The band gap is 1.32 eV for TeI (α) and 0.63 eV for SmTe.